Ag2BaSnSe4 has a wider band gap (1.42 eV) than Cu2HgSnSe4 (0.17 eV).